[lab-measured] Sm(NO3)3(H2O)6: density = 2.375 g/cm³
[lab-measured] Se (α, 298 K): density = 4.46 g/cm³
[lab-measured] Pu (γ, 508 K): density = 17.14 g/cm³
[lab-measured] Bi2U2O9(H2O)3 (uranospherite): density = 6.36 g/cm³
[lab-measured] NaClO4 (orthorhombic, 293 K): density = 2.499 g/cm³
[lab-measured] Pr2O2SO4 (orthorhombic): density = 5.86 g/cm³
[lab-measured] Nd6Si4S17 (triclinic, calculated from X-ray cell): density = 4.104 g/cm³
[lab-measured] CdSb (Pbca, orthorhombic): density = 6.92 g/cm³
[lab-measured] Pd78Si22 (amorphous, glass, 22.1 at% Si): density = 10.31 g/cm³
[lab-measured] Cu (cast or rolled, average specific gravity): density = 8.9 g/cm³
[lab-measured] Li (isotopically enriched, 99.3% 6Li, 293 K): density = 0.46 g/cm³
[lab-measured] NbF4 (I4/mmm, powder, calculated from measured cell): density = 4.13 g/cm³